Fe (473 K) by measurement -> magnetic anisotropy constant 0.029 MJ/m³
Co (uniaxial, 4.2 K) by measurement -> magnetic anisotropy constant 0.7 MJ/m³
BaFe12O19 (hexagonal ferrite, 298 K) by measurement -> magnetic anisotropy constant 0.33 MJ/m³
CrO2 (P42/mnm, rutile, first-order constant K1, 298 K) by measurement -> magnetic anisotropy constant 0.025 MJ/m³
NiFe2O4 (cubic ferrite, 293 K) by measurement -> magnetic anisotropy constant -0.0062 MJ/m³
Mn0.45Zn0.35Fe2.20O4 (90 K) by measurement -> magnetic anisotropy constant -0.0038 MJ/m³
Fe (K1, 298 K) by measurement -> magnetic anisotropy constant 0.046 MJ/m³
Fe0.10Co0.40Ni0.50 (Fm-3m, fcc, K1; alloy percentages not stated as at.% or wt.%, 295 K) by measurement -> magnetic anisotropy constant -0.00721 MJ/m³
FePt (P4/mmm, L1_0, uniaxial) by measurement -> magnetic anisotropy constant 7 MJ/m³
Ti0.10Fe2.90O4 (K1, 300 K) by measurement -> magnetic anisotropy constant -0.0224 MJ/m³
CuFe2O4 by measurement -> magnetic anisotropy constant -0.006 MJ/m³
MnAlGe (tetragonal, K1, easy axis c, 298 K) by measurement -> magnetic anisotropy constant 0.53 MJ/m³